Laboratory data

formula	standard entropy (lab-measured) [J/(mol K)]
Fe2Si2O6 (Pbca, ferrosilite, 298 K)	192